When ErCu6Al6 (I4/mmm, ThMn12 type) is measured, the magnetic order is antiferromagnetic.
When Co3B is measured, the magnetic order is ferromagnetic.
When Yb3Pt4 (zero and low magnetic field) is measured, the magnetic order is antiferromagnetic.
Researchers measured YMnO3 (orthorhombic perovskite, E-type) and found that its magnetic order is antiferromagnetic.
When La0.667Ca0.333MnO3 (film, perovskite) is measured, the magnetic order is ferromagnetic.
When Nd3Co13B2 is measured, the magnetic order is ferromagnetic.
When MnCo2O4 (spinel) is measured, the magnetic order is ferrimagnetic.
When Fe7Si8O22(OH)2 (grunerite, linear antiferromagnet, spins cant below 8 K) is measured, the magnetic order is antiferromagnetic.
When TlMnF3 (Pm-3m, cubic perovskite, G-type) is measured, the magnetic order is antiferromagnetic.
When Cr0.22(Bi0.5Sb0.5)1.78Te3 (film, 5 quintuple layers thick, on sapphire (0001), 1.5 K) is measured, the magnetic order is ferromagnetic.
Researchers measured Tb and found that its magnetic order is ferromagnetic.
When EuNbO3 (perovskite) is measured, the magnetic order is ferromagnetic.
Researchers measured HoCu6Al6 (I4/mmm, ThMn12 type) and found that its magnetic order is antiferromagnetic.
When La0.35Ca0.65MnO3 (Pnma, CE-type) is measured, the magnetic order is antiferromagnetic.
Researchers measured Fe2CrSi (film, B2) and found that its magnetic order is ferromagnetic.
Researchers measured CuO (collinear below 213 K) and found that its magnetic order is antiferromagnetic.